Measured properties

MgWO4 (P2/c) by measurement -> density 6841 kg/m³
Rh (293 K) by measurement -> density 12500 kg/m³
MoN (hexagonal) by measurement -> density 9180 kg/m³
PbSe by measurement -> density 8120 kg/m³
Ir (1000 K) by measurement -> density 22140 kg/m³
NaF (Fm-3m, rock salt) by measurement -> density 2785 kg/m³
NiS2 by measurement -> density 4455 kg/m³
Be2SiO4 (R-3, phenakite) by measurement -> density 2980 kg/m³
GaAs (cubic -43m) by measurement -> density 5307 kg/m³
W (metallic wire) by measurement -> density 19300 kg/m³
Hf (100 K) by measurement -> density 13340 kg/m³
NpO2 (298 K) by measurement -> density 11138 kg/m³
Al55Li35.8Cu9.2 (icosahedral quasicrystal) by measurement -> density 2464 kg/m³
InAs (zincblende, 298 K) by measurement -> density 5700 kg/m³
S (β, 293 K) by measurement -> density 1957 kg/m³
W2O by measurement -> density 14800 kg/m³
Sn (bct) by measurement -> density 7310 kg/m³
Fe3O4 (Fd-3m, magnetite, 293 K) by measurement -> density 5100 kg/m³
Si3N4 (273 K) by measurement -> density 3183 kg/m³
Mg2SiO4 (Fd-3m, spinel) by measurement -> density 3549 kg/m³
Cu (annealed) by measurement -> density 8889 kg/m³
Fe (solid near melting point) by measurement -> density 7210 kg/m³
WC (hexagonal) by measurement -> density 15630 kg/m³
Sr2FeMoO6 (double perovskite) by measurement -> density 5714 kg/m³